Reported measurements

| composition | Poisson's ratio, experimental |
|---|---|
| LiBr (Fm-3m, rock salt, Hill average of single-crystal elastic constants, 300 K) | 0.259 |
| Cu (polycrystal, rolled then annealed) | 0.33 |
| Re (P63/mmc, hcp) | 0.3 |
| Pb (polycrystal, chemical lead, commercial purity, 298 K) | 0.44 |
| B4C (B4C type) | 0.207 |
| Si (Fd-3m, diamond, along [100], 298 K) | 0.279 |
| Tl (298 K) | 0.416 |
| LiKSO4 (from measured elastic constants, load in basal plane, transverse strain along c, in the basal plane) | 0.2 |
| Gd (298 K) | 0.26 |
| V (industrially pure, softer grade) | 0.36 |
| Pb | 0.428 |
| Al2O3 (ceramic, 99.9% pure, sintered) | 0.22 |